Values from experiment

Experiment gives Si3N4 a density of 3270 kg/m³.
Experiment gives HfB2 (hexagonal) a density of 11200 kg/m³.